Band-gap energy
- Na6Si3S8O: 3.57 eV
- Ho2S3: 2.58 eV